CuBi2O4
Energy gap: 1.75 eV

Li3Bi
Energy gap: 0.7 eV